{"formula": "Pb0.98K0.02Te0.70Se0.25S0.05 (4.3e+19 carriers per cm³, p-type, K-doped, Hall, 298 K)", "source": "experimental", "hole mobility [cm²/(V s)]": 224.97}
{"formula": "Si (intrinsic, unstrained bulk)", "source": "experimental", "hole mobility [cm²/(V s)]": 505}
{"formula": "C (Fd-3m, diamond, high-purity natural diamond, drift, 300 K)", "source": "experimental", "hole mobility [cm²/(V s)]": 2100}
{"formula": "GaN (film, p-type, implanted with 3e14 cm-2 Be, annealed at 600 C in forming gas then 1100 C in N2, Hall, 298 K)", "source": "experimental", "hole mobility [cm²/(V s)]": 0.8}
{"formula": "AlSb (pure material, approximate guide value, 300 K)", "source": "experimental", "hole mobility [cm²/(V s)]": 300}
{"formula": "InP (300 K)", "source": "experimental", "hole mobility [cm²/(V s)]": 140}
{"formula": "Al0.9Ga0.1As0.07Sb0.93 (film, 3.6e+16 carriers per cm³, p-type, Be-doped, MBE, Hall, 77 K)", "source": "experimental", "hole mobility [cm²/(V s)]": 95}
{"formula": "SiC (4H, p+ layer Al-implanted at room temperature, annealed 1550 C, sheet hole density 1.1e13 cm-2, Hall)", "source": "experimental", "hole mobility [cm²/(V s)]": 14.2}
{"formula": "GaN (film, p-type, Mg-doped, after deuteration and reactivation at 850 C, peak value, Hall, 205 K)", "source": "experimental", "hole mobility [cm²/(V s)]": 9.2}
{"formula": "CoO (undoped or Ti-doped, p-type at high oxygen activity, Hall, 1413 K)", "source": "experimental", "hole mobility [cm²/(V s)]": 0.06}
{"formula": "PbTe (lattice scattering range, 298 K)", "source": "experimental", "hole mobility [cm²/(V s)]": 840}
{"formula": "InSb (typical bulk value, 298 K)", "source": "experimental", "hole mobility [cm²/(V s)]": 750}
{"formula": "Si (typical bulk value)", "source": "experimental", "hole mobility [cm²/(V s)]": 480}
{"formula": "IrSb3 (Im-3, skutterudite, 1173 K)", "source": "experimental", "hole mobility [cm²/(V s)]": 220}
{"formula": "GaN (film, 3e+17 carriers per cm³, p-type, Mg-doped, thermally annealed)", "source": "experimental", "hole mobility [cm²/(V s)]": 10}
{"formula": "Cs3Bi (β, cubic)", "source": "experimental", "hole mobility [cm²/(V s)]": 350}
{"formula": "FeSi2 (film, 1e+17 carriers per cm³, β, p-type, polycrystalline film, Hall, 298 K)", "source": "experimental", "hole mobility [cm²/(V s)]": 100}
{"formula": "In0.53Ga0.47As (bulk, not two-dimensional gas, 77 K)", "source": "experimental", "hole mobility [cm²/(V s)]": 600}
{"formula": "CdSb (Pbca, orthorhombic)", "source": "experimental", "hole mobility [cm²/(V s)]": 2000}
{"formula": "GaSb (F-43m, 1e+17 carriers per cm³, zincblende, approximate, doping about 1e17 cm-3, 77 K)", "source": "experimental", "hole mobility [cm²/(V s)]": 2400}
{"formula": "CuGaSe2 (5e+18 carriers per cm³, p-type, annealed under maximum S or Se pressure)", "source": "experimental", "hole mobility [cm²/(V s)]": 20}
{"formula": "Ag2Te (β, cubic)", "source": "experimental", "hole mobility [cm²/(V s)]": 18}
{"formula": "ZnO (film, 9e+16 carriers per cm³, p-type, nitrogen-doped, homoepitaxial by MBE, Hall)", "source": "experimental", "hole mobility [cm²/(V s)]": 2}
{"formula": "Al0.7Ga0.3N (film, 1.3e+17 carriers per cm³, p-type, Mg-doped, modulated V/III ratio, 298 K)", "source": "experimental", "hole mobility [cm²/(V s)]": 1.02}